Experimental results

When Hg (tI2-Pa type, to mC6-Hg, 298 K) is measured, the transition pressure is 12 GPa.

Researchers measured SiO2 (α-quartz, to quartz II) and found that its transition pressure is 21 GPa.

Researchers measured NaCl (Fm-3m, B1, to B2 structure) and found that its transition pressure is 29 GPa.

Researchers measured Bi (rhombohedral, to base-centred monoclinic, 298 K) and found that its transition pressure is 2.5 GPa.

When K (Im-3m, bcc, to fcc K(II)) is measured, the transition pressure is 11 GPa.

Researchers measured GaAs (F-43m, zincblende, to orthorhombic GaAs-II, approximate, hydrostatic, on upstroke) and found that its transition pressure is 18 GPa.

Researchers measured UN (Fm-3m, rocksalt, to hexagonal structure) and found that its transition pressure is 34 GPa.

When HgBr2 (III, to IV, 423 K) is measured, the transition pressure is 3.7 GPa.